Experimental results

Task: give the experimental result for V0.73C0.27 (hcp (L'3 type), carbon-poor limit of V2C phase).
Answer: unit cell a = 2.881 Å, c = 4.547 Å

Task: give the experimental result for CuAl6(PO4)4(OH)8(H2O)4 (turquoise, triclinic).
Answer: unit cell c = 9.904 Å

Task: give the experimental result for PbYb0.5Ta0.5O3 (Pm-3m, cubic perovskite).
Answer: unit cell a = 4.14 Å

Task: give the experimental result for Ba2HgS3.
Answer: unit cell a = 8.931 Å, b = 4.357 Å, c = 17.257 Å

Task: give the experimental result for K2AlF5(H2O).
Answer: unit cell a = 9.19 Å, b = 8.11 Å, c = 7.45 Å

Q: What unit cell has been measured for Cu3DyS3 (P-3, trigonal)?
A: a = 3.88 Å, c = 6.366 Å.

Q: What unit cell has been measured for Cu6Fe2SnS8 (mawsonite, tetragonal)?
A: c = 5.354 Å.

Q: What unit cell has been measured for TlHg(NO2)3 (perovskite, cubic or pseudocubic cell)?
A: a = 5.385 Å.